## Mn3(PO4)2 (β')
Experimental results
monoclinic angle β: 120.8 °